| composition | bond length [Å], experimental |
|---|---|
| CdCl2 (for Cd-Cl) | 2.66 |